Experimental results

Q: What ordered moment has been measured for Fe3(PO4)2(H2O)4 (for Fe)?
A: 4.6 μB.

Task: give the experimental result for ZnNMn3 (Mn(3) site, noncollinear phase below 140 K, for Mn).
Answer: ordered moment 1.03 μB

Task: give the experimental result for Ho (P63/mmc, hcp, approximate, for Ho).
Answer: ordered moment 10 μB

Task: give the experimental result for UPt3 (small-moment antiferromagnetic phase, for U).
Answer: ordered moment 0.02 μB

Q: What ordered moment has been measured for FeF3 (R-3c, rhombohedral, for Fe)?
A: 4.45 μB.

Task: give the experimental result for Nd2Fe11.96Si2.04B (P42/mnm, 8j1 site, for Fe, 8 K).
Answer: ordered moment 2.4 μB

Task: give the experimental result for KCuF3 (I4/mcm, tetragonal polytype, I4/mcm, for Cu).
Answer: ordered moment 0.54 μB

Q: What ordered moment has been measured for URu1.2Re0.8Si2 (I4/mmm, ThCr2Si2 type, for U)?
A: 0.5 μB.